Reported measurements

composition & method & melting point [°C] \\
\hline
CaB2O4 & experiment & 1152 \\